formula	electron mobility (experimental) [cm²/(V s)]
GaSb (F-43m, sphalerite, 298 K)	4000
ZnO (film, 3.2e+17 carriers per cm³, n-type, grown at 25 mTorr oxygen on sapphire, Hall, 300 K)	8.71
ZnO (film, 5.3e+19 carriers per cm³, Al-doped, aerosol-assisted CVD from methanol and THF)	0.3
Cu3AsS4 (Pmn21, 7.8e+19 carriers per cm³, enargite, n-type, Hall, 300 K)	0.008
SiC (P63mc, 1e+16 carriers per cm³, 6H, carriers is donor doping density, in the basal plane)	400
Ga0.92Al0.08As (film, 1.3e+18 carriers per cm³, n-type, S-doped, as grown, Hall, 300 K)	480
Pb2P2Se6 (P21/c, monoclinic)	10
ZnO (film, 4e+19 carriers per cm³, Ga-doped, magnetron sputtered film)	3.7
Si (low field)	1400
Sn (gray)	2500
Ge0.07GaN (P63mc, film, 5.5e+19 carriers per cm³, wurtzite, n-type, sputtered at 150 W, nominal composition, Hall, 298 K)	4
BaSnO3 (Pm-3m, 1e+20 carriers per cm³, cubic perovskite, maximum, degenerate n-type, La-doped, Hall, 298 K)	320
GaP (F-43m, 1e+17 carriers per cm³, zincblende, 300 K)	160
GaN (film, 4 um MBE epilayer on sapphire, 40 nm buffer annealed 5 min, Hall)	170
GaSb (F-43m, zincblende, high purity, 300 K)	5000
Al0.65Ga0.35N (film, 2.5e+19 carriers per cm³, n-type, Si and In codoped, grown by MOCVD at 920 C)	22
SiC (4H, along a)	1000
InP (film, 1.8e+20 carriers per cm³, Se-doped n-type LPE layer, Hall, 77 K)	477
Al0.3Ga0.7Sb (film, 5.1e+17 carriers per cm³, n-type, Te-doped, in the dark, Hall, 77 K)	288
MoS2 (film, Fe-doped, n-type, CVT-grown, Hall, 298 K)	49
CdTe (cubic, -43m, undoped, 300 K)	1050
AlAs (F-43m, 1e+17 carriers per cm³, zincblende, approximate, doping about 1e17 cm-3, 300 K)	400
Hg0.79Cd0.21Te (77 K)	200000
Si (film, 1e+16 carriers per cm³, epitaxial on Si, low defect density, 300 K)	1100